Laboratory data

As measured, B (enthalpy of atomisation at 298 K, 298.15 K) is found to have a cohesive energy of 562.7 kJ/mol. MnTe was studied experimentally, and its cohesive energy equals 585 kJ/mol. V (enthalpy of sublimation to gaseous atoms) was studied experimentally, and its cohesive energy equals 515 kJ/mol. As measured, Nb (atomisation enthalpy at 298 K from standard-state element, 298 K) is found to have a cohesive energy of 733 kJ/mol. As measured, Cs (sublimation enthalpy to monatomic gas at 298 K, 298 K) is found to have a cohesive energy of 77 kJ/mol. As measured, Th is found to have a cohesive energy of 590 kJ/mol. As measured, Li (energy of vaporisation to atoms, 0 K) is found to have a cohesive energy of 152.7 kJ/mol. Cr (standard enthalpy of vaporization to monatomic gas at 298 K, 298 K) was studied experimentally, and its cohesive energy equals 398 kJ/mol. As measured, Ce is found to have a cohesive energy of 417 kJ/mol. Ag (heat of sublimation) was studied experimentally, and its cohesive energy equals 284 kJ/mol. Li (atomization enthalpy, approximate) was studied experimentally, and its cohesive energy equals 161 kJ/mol. Au (atomisation enthalpy at 298 K, 298 K) was studied experimentally, and its cohesive energy equals 366.1 kJ/mol. As measured, As (enthalpy of atomization at 298.15 K, 298.15 K) is found to have a cohesive energy of 302.5 kJ/mol. Ca (atomization enthalpy at 298 K, 298 K) was studied experimentally, and its cohesive energy equals 178.2 kJ/mol. As measured, Lu (standard enthalpy of atomisation) is found to have a cohesive energy of 427.6 kJ/mol. Ca (enthalpy of atomisation at 298 K, 298 K) was studied experimentally, and its cohesive energy equals 181.21 kJ/mol.